Bi6Fe2Ti3O18 is characterized by an energy gap of around 2.5 eV.

Samarium dititanate has an energy gap of approximately 3.5 eV.